Values from experiment

[experimental] La0.2Ca0.8MnO3 (perovskite): Néel temperature = 165 K
[experimental] Pr: Néel temperature = 0.05 K
[experimental] DyOOH (P21/m, monoclinic): Néel temperature = 9 K
[experimental] Ba4Mn3N6 (polycrystal): Néel temperature = 68 K
[experimental] CdV2O4 (spinel, collinear order): Néel temperature = 35 K
[experimental] Cr (Im-3m, bcc): Néel temperature = 312 K
[experimental] FePSe3 (rhombohedral): Néel temperature = 123 K
[experimental] KFeS2: Néel temperature = 250 K
[experimental] BaFe2O4: Néel temperature = 900 K
[experimental] MnUO4: Néel temperature = 12 K
[experimental] Tb (listed as magnetic ordering temperature): Néel temperature = 235 K
[experimental] Fe2O3 (α, weighted mean of several measurement methods): Néel temperature = 950 K
[experimental] YBa2Cu3O6 (lightly Fe-doped at Cu(1) sites): Néel temperature = 420 K
[experimental] TbNiAl2 (upper transition, to incommensurate antiferromagnetic phase): Néel temperature = 20 K
[experimental] Fe0.20Mn0.40Al0.40 (polycrystal, disordered bcc, peak in real part; quenched from 1000 C): Néel temperature = 219 K
[experimental] Cr0.993Mn0.007: Néel temperature = 440 K
[experimental] FeF3 (rhombohedral, canted antiferromagnet (weak ferromagnet), listed as Tc): Néel temperature = 363 K
[experimental] Sr2ScReO6 (P21/c, double perovskite): Néel temperature = 75 K
[experimental] MnO (NaCl type): Néel temperature = 120 K
[experimental] NiMn (P4/mmm, CuAu type): Néel temperature = 1070 K
[experimental] FeO (fcc Fe sublattice): Néel temperature = 198 K
[experimental] BaFe2As2 (ThCr2Si2 type, coincident tetragonal-orthorhombic transition): Néel temperature = 135 K
[experimental] (MnCl)LaNb2O7 (polycrystal): Néel temperature = 54 K
[experimental] FeCl2(H2O)4 (monoclinic; long-range magnetic ordering temperature): Néel temperature = 1.1 K
[experimental] KCuF3 (perovskite): Néel temperature = 39 K
[experimental] Au80Cr20 (ordered, approximate): Néel temperature = 400 K
[experimental] CaFeF5 (three-dimensional ordering of chain compound): Néel temperature = 21 K
[experimental] NdBa2Cu3O6.1 (upper transition, Cu plane spins): Néel temperature = 430 K
[experimental] Gd2CoMnO6 (approximate): Néel temperature = 115 K
[experimental] CeRh0.25Pd0.75Sn (P-62m, polycrystal, ZrNiAl type): Néel temperature = 3 K
[experimental] La2NiO4: Néel temperature = 325 K
[experimental] ReK2Cl6: Néel temperature = 12 K